Reported measurements

formula & method & magnetic order \\
\hline
Mn3GaN (triangular order) & experiment & antiferromagnetic \\
Mn3Ga & experiment & ferrimagnetic \\
PrFe4Sb12 (Im-3, filled skutterudite) & experiment & ferromagnetic \\
Ce3Pd20Ge6 & experiment & antiferromagnetic \\
RbFeBr3 (triangular spin structure below TN2, zero field) & experiment & antiferromagnetic \\
YbFe2O4 & experiment & ferrimagnetic \\
SrYCrO4 (Pccn, canted) & experiment & antiferromagnetic \\
Er (ferromagnetic cone + helix, below 19 K) & experiment & ferromagnetic \\
Cr0.9065Mo0.0935 (polycrystal) & experiment & antiferromagnetic \\
Pd2MnIn (ordered) & experiment & antiferromagnetic \\
Cu2MnAl (disordered form) & experiment & antiferromagnetic \\
Dy (P63/mmc, hcp) & experiment & ferromagnetic \\
NdFe2Si2 (I4/mmm, BaAl4 type, Nd sublattice) & experiment & antiferromagnetic \\
HoNi2B2C (commensurate at lowest temperature, incommensurate spiral near 5 K) & experiment & antiferromagnetic \\
HoMo6S8 (polycrystal, below reentrant transition at 0.65 K) & experiment & ferromagnetic \\
HoNiO3 (P21/c, perovskite) & experiment & antiferromagnetic \\
Fe2O3 (α, below the Morin transition, spins along c) & experiment & antiferromagnetic \\
Mn (γ (face-centred tetragonal), extrapolated from Mn-Cu alloys) & experiment & antiferromagnetic \\
FeCO3 (R-3c) & experiment & antiferromagnetic \\
Mn3Ge (D0_22, composition Mn3.4Ge) & experiment & ferrimagnetic \\
Mn3Pt (noncollinear) & experiment & antiferromagnetic \\
LaSr2Mn2O7 (A-type, layered, moments in ab-plane) & experiment & antiferromagnetic \\
ThMn2Ge2 (I4/mmm, tetragonal) & experiment & antiferromagnetic \\
Ba0.25Sr0.75Fe12O19 (ceramic, M-type hexaferrite) & experiment & ferrimagnetic \\